Q: What interstitial migration energy has been measured for Mo (Im-3m, bcc, for Mo)?
A: 0.083 eV.

Task: give the experimental result for Cu (free migration, stages Id and Ie after electron irradiation, for Cu).
Answer: interstitial migration energy 0.12 eV

Task: give the experimental result for Si (approximate value, for Si).
Answer: interstitial migration energy 0.08 eV

Q: What interstitial migration energy has been measured for AgI (α, for Ag)?
A: 0.14 eV.

Task: give the experimental result for UO2 (for O).
Answer: interstitial migration energy 0.6 eV

Task: give the experimental result for Fe (bcc, self-interstitial, recovery stage I, for Fe).
Answer: interstitial migration energy 0.3 eV

Q: What interstitial migration energy has been measured for Zr (P63/mmc, hcp, self-interstitial, stage I after low-temperature irradiation, for Zr)?
A: 0.26 eV.

Task: give the experimental result for CaF2 (Fm-3m, fluorite, anion interstitial, well below Tc, for F).
Answer: interstitial migration energy 0.8 eV

Q: What interstitial migration energy has been measured for AgCl (Fm-3m, NaCl type, Ag+ interstitial, for Ag)?
A: 0.1 eV.

Q: What interstitial migration energy has been measured for BaF2 (Fm-3m, fluorite, for F)?
A: 0.72 eV.

Task: give the experimental result for AgCl (collinear interstitialcy jump enthalpy, for Ag).
Answer: interstitial migration energy 0.02 eV

Task: give the experimental result for AgBr (colinear interstitialcy jump, for Ag).
Answer: interstitial migration energy 0.078 eV

Q: What interstitial migration energy has been measured for CaF2 (Fm-3m, fluorite, for F)?
A: 0.79 eV.

Task: give the experimental result for AgI (hexagonal, for Ag, along c).
Answer: interstitial migration energy 0.61 eV

Q: What interstitial migration energy has been measured for SrF2 (Fm-3m, fluorite, for F)?
A: 1.07 eV.

Task: give the experimental result for KBr (H centre (neutral halogen interstitial), hopping, for Br).
Answer: interstitial migration energy 0.09 eV

Q: What interstitial migration energy has been measured for AgCl (collinear interstitialcy process, for Ag)?
A: 0.05 eV.

Task: give the experimental result for CaF2 (for F).
Answer: interstitial migration energy 0.79 eV

Task: give the experimental result for Al (Fm-3m, fcc, for Al).
Answer: interstitial migration energy 0.1 eV

Task: give the experimental result for UO2 (interstitialcy mechanism, for O, 593 to 1123 K).
Answer: interstitial migration energy 1.3 eV

Q: What interstitial migration energy has been measured for Zr (P63/mmc, α (hcp), for Zr)?
A: 0.3 eV.

Q: What interstitial migration energy has been measured for AgBr (direct (collinear) interstitialcy jump, for Ag)?
A: 0.058 eV.

Q: What interstitial migration energy has been measured for AgBr (non-colinear interstitialcy jump, for Ag)?
A: 0.225 eV.

Q: What interstitial migration energy has been measured for W (bcc, self-interstitial, for W)?
A: 0.09 eV.